Measured properties

By experiment, one obtains for Al2SiO5 (at 589 nm, kyanite, natural, 0.30% Fe2O3, least principal value) a refractive index of 1.7131.
By experiment, one obtains for Mg2(PO4)F (at 589 nm, wagnerite, middle principal value) a refractive index of 1.579.
By experiment, one obtains for GaP (at 66680 nm) a refractive index of 3.401.
Measurements on TiO2 (Pbca, at 671 nm, brookite, middle principal value) yield a refractive index of 2.5448.
Measurements on Ca6Si6O17(OH)2 (at 589 nm, xonotlite, single listed index) yield a refractive index of 1.583.
Measurements on Li2BeSiO4 (at 589 nm, least principal value) yield a refractive index of 1.622.
By experiment, one obtains for Sn (at 620 nm, bulk metal) a refractive index of 1.249.
Measurements on Cu2O(SO4) (at 589 nm, dolerophanite, single value listed) yield a refractive index of 1.82.
By experiment, one obtains for Al0.75Ga0.25As (film, at 1310 nm) a refractive index of 3.08.
By experiment, one obtains for Pb4O2SiO4 (at 589 nm, middle principal value) a refractive index of 2.34.
Measurements on LiAlSi2O6 (at 589 nm, spodumene (kunzite), mean of the principal indices) yield a refractive index of 1.67.
Measurements on PbF2 (n_infinity, electronic long-wavelength limit) yield a refractive index of 1.731.
Measurements on SiO2 (at 589 nm, quartz, mean index) yield a refractive index of 1.55.
By experiment, one obtains for MnS (at 671 nm, alabandite) a refractive index of 2.7.
Measurements on EuS (Fm-3m, cubic, at 4f-5d absorption edge) yield a refractive index of 2.42.
By experiment, one obtains for BaSO4 (at 589 nm, barite, anisotropic crystal) a refractive index of 1.64.
Measurements on Al0.2Ga0.8As (at 850 nm) yield a refractive index of 3.4.
By experiment, one obtains for H2O (at 589 nm, ice, anisotropic crystal) a refractive index of 1.309.
By experiment, one obtains for SiO2 (at 589 nm, tridymite, pure synthetic, least principal value) a refractive index of 1.469.
By experiment, one obtains for CaSO4 (pigment) a refractive index of 1.59.
Measurements on NaAl11O17 (at 589 nm, β-Al2O3, hexagonal, along c) yield a refractive index of 1.64.
By experiment, one obtains for (NH4)3PdSO3Cl3(H2O) (at 589 nm, along c) a refractive index of 1.67.
By experiment, one obtains for CsCl (at 589 nm, cubic, 298 K) a refractive index of 1.64.
By experiment, one obtains for Na3PO4(H2O)12 (at 589 nm, along c) a refractive index of 1.453.